Measured properties

formula, source, core-level binding energy [eV]
"Sr (3d5/2, for Sr)", experimental, 134.2
"WO3 (powder, monoclinic, 4f5/2, W6+, untreated, for W)", experimental, 37.7